As measured, Cs2O (R-3m, powder, anti-CdCl2 type, directly observed, not X-ray density) is found to have a density of 4.6 g/cm³.
ZrO2 (free from Hf) was studied experimentally, and its density equals 5.73 g/cm³.
As measured, PbSeO3 (monoclinic, X-ray density) is found to have a density of 7.08 g/cm³.
As measured, CrP (orthorhombic) is found to have a density of 5.49 g/cm³.
Sb2S3 (stibnite, specific gravity) was studied experimentally, and its density equals 4.6 g/cm³.
ReSi2 (295 K) was studied experimentally, and its density equals 10.8 g/cm³.
Nb0.5Re0.5 (P42/mnm, σ) was studied experimentally, and its density equals 14.4 g/cm³.
As measured, Be (hexagonal) is found to have a density of 1.816 g/cm³.